Values from experiment

When FeSiO3 (clinoferrosilite, 298 K) is measured, the unit cell is a = 9.709 Å, b = 9.087 Å, c = 5.228 Å.
When Ag2ZnGeS4 (tetragonal) is measured, the unit cell is a = 5.75 Å, c = 10.343 Å.
Researchers measured KMnF4 (8.1 K) and found that its unit cell is a = 7.667 Å, b = 7.614 Å, c = 5.731 Å.
When Fe2Cr0.99Mn0.01Al (powder, B2 type, disordered, Heusler-type cell, twice the B2 cell edge, 298 K) is measured, the unit cell is a = 5.85 Å.
Researchers measured PdS2 (orthorhombic) and found that its unit cell is a = 5.46 Å, b = 5.54 Å, c = 7.53 Å.
When NiAl2O4 (Fd-3m, powder, spinel, partly inverse, inversion degree 0.857, 298 K) is measured, the unit cell is a = 8.048 Å.
Researchers measured Pt (film, epitaxial (111) film on SrTiO3, from (200) reflection) and found that its unit cell is a = 3.914 Å.
When Pb(Zn0.333Nb0.667)0.2(Zr0.5Ti0.5)0.8O3 (ceramic, tetragonal perovskite, doped with 0.2 wt% CoCO3, coexists with rhombohedral phase) is measured, the unit cell is a = 3.998 Å, c = 4.039 Å.
Researchers measured La2.3Mg0.7Ni9 (R-3m, PuNi3 type) and found that its unit cell is a = 5.049 Å, c = 24.498 Å.
Researchers measured BaCuO2 (body-centered cubic, nominal BaCuO2+x) and found that its unit cell is a = 18.3 Å.
When KLa(MoO4)2 (I41/a, H0_4 type) is measured, the unit cell is a = 5.43 Å, c = 12.13 Å.
When CuB2O4 (I-42d, tetragonal) is measured, the unit cell is a = 11.484 Å, c = 5.62 Å.
Researchers measured BaCd11 (body-centred tetragonal) and found that its unit cell is a = 12.02 Å, c = 7.74 Å.
When Sr(Fe0.67Re0.33)O3 ((NH4)3FeF6 type) is measured, the unit cell is a = 7.89 Å.
Researchers measured Nb3Rh (Pm-3n, A15) and found that its unit cell is a = 5.137 Å.
When LaS (Fm-3m, powder, rocksalt) is measured, the unit cell is a = 5.857 Å.